{"formula": "Na2Nb3S6 (P-6m2, powder, KTaS2 type)", "source": "experimental", "unit cell": "a = 3.363 Å, c = 14.525 Å"}
{"formula": "C28Ca(NH3)4 (graphite intercalation compound, stacking repeat distance)", "source": "experimental", "unit cell": "c = 9.95 Å"}
{"formula": "SiC (β)", "source": "experimental", "unit cell": "a = 4.35 Å"}
{"formula": "AuCu (tP4, table remark 773 K)", "source": "experimental", "unit cell": "a = 3.966 Å, c = 3.673 Å"}
{"formula": "K2Ca(SO4)2(H2O) (syngenite)", "source": "experimental", "unit cell": "a = 9.771 Å, b = 7.146 Å, c = 6.251 Å"}
{"formula": "TaC0.58 (γ)", "source": "experimental", "unit cell": "a = 4.42 Å"}
{"formula": "Dy6Al3.33Se14 (hexagonal Ce6Al3.33S14 type)", "source": "experimental", "unit cell": "a = 9.98 Å, c = 6.18 Å"}
{"formula": "Zr0.88Ca0.12O1.88 (Fm-3m, fluorite, 12 mol% CaO, quenched from 1400 C)", "source": "experimental", "unit cell": "a = 5.125 Å"}
{"formula": "CaMgSi2O6 (diopside)", "source": "experimental", "unit cell": "a = 9.75 Å, b = 8.92 Å, c = 5.25 Å"}
{"formula": "AlMg3Pt2 (Fd-3m, ordered NiTi2 type)", "source": "experimental", "unit cell": "a = 11.802 Å"}
{"formula": "NH2OH(HCl)", "source": "experimental", "unit cell": "a = 7.288 Å, b = 5.947 Å, c = 6.955 Å"}
{"formula": "Sn19.3Cu3.7Zn1P21.2I8 (Pm-3n, type-I clathrate)", "source": "experimental", "unit cell": "a = 10.877 Å"}